Experimental results

composition, source, heat of adsorption [kcal/mol]
"W ((110) face, for H2)", experimental, 35
"Fe (differential heat, dissociative chemisorption, for H2)", experimental, 32